Values from experiment

[lab-measured] Fe (Im-3m, bcc, interstitial diffusion, for C): activation energy of diffusion = 20.9 kcal/mol
[lab-measured] Ni (bulk self-diffusion, for Ni): activation energy of diffusion = 65 kcal/mol
[lab-measured] KAlSi3O8 (C2/m, orthoclase, natural Or94 grains, cylindrical diffusion model, for Rb, along ac plane, 973 to 1073 K): activation energy of diffusion = 73 kcal/mol
[lab-measured] BeO (for Be, 2033 to 2273 K): activation energy of diffusion = 64 kcal/mol
[lab-measured] Co0.9974Si0.0026 (for Ni, 1045 to 1321 K): activation energy of diffusion = 64.3 kcal/mol
[lab-measured] SnO2 (polycrystal, for Sn, 1273 to 1533 K): activation energy of diffusion = 118.7 kcal/mol
[lab-measured] Ca0.16Zr0.84O1.84 (16 mol% CaO stabilized, for Ca): activation energy of diffusion = 109 kcal/mol
[lab-measured] Zr (polycrystal, β, for Ta, 1173 to 1473 K): activation energy of diffusion = 27 kcal/mol
[lab-measured] NaCl (natural crystals, volume diffusion probable, for He, 298 to 420 K): activation energy of diffusion = 18.6 kcal/mol
[lab-measured] Ti (polycrystal, β, for Ag, 1213 to 1863 K): activation energy of diffusion = 43 kcal/mol
[lab-measured] Th (approximate, chemical diffusion, about 7.2 at.% C, for C, 1273 to 1473 K): activation energy of diffusion = 38 kcal/mol
[lab-measured] Ti (polycrystal, β, for Mo, 1173 to 1873 K): activation energy of diffusion = 43 kcal/mol
[lab-measured] Ag (for Ne): activation energy of diffusion = 59.4 kcal/mol
[lab-measured] Nb (for Ta, 1373 to 2346 K): activation energy of diffusion = 99.3 kcal/mol
[lab-measured] Nb0.8U0.2 (polycrystal, for Nb, 1823 to 2073 K): activation energy of diffusion = 91.5 kcal/mol
[lab-measured] V (Im-3m, bcc, non-Arrhenius overall; higher of two activation energies, for V): activation energy of diffusion = 92.5 kcal/mol
[lab-measured] Fe (bcc, for Fe): activation energy of diffusion = 67.2 kcal/mol
[lab-measured] Cu0.8Ni0.2 (for Zn, 1073 to 1173 K): activation energy of diffusion = 54 kcal/mol
[lab-measured] H2O (polycrystal, ice, lattice diffusion of ions in polycrystalline ice, for Cs): activation energy of diffusion = 8.8 kcal/mol
[lab-measured] Mo2Zr (chemical interdiffusion, for Mo, 1093 to 1718 K): activation energy of diffusion = 55.6 kcal/mol
[lab-measured] Ti0.811Nb0.189 (intrinsic diffusion coefficient, for Ti): activation energy of diffusion = 39.1 kcal/mol
[lab-measured] Fe (Im-3m, polycrystal, α, paramagnetic, for Co, 1073 to 1177 K): activation energy of diffusion = 68.3 kcal/mol
[lab-measured] Ti (Im-3m, β (bcc), high-temperature range of non-Arrhenius data, single-process fit, for Cr, 1673 to 1923 K): activation energy of diffusion = 42.5 kcal/mol
[lab-measured] Cd (for Cd): activation energy of diffusion = 19 kcal/mol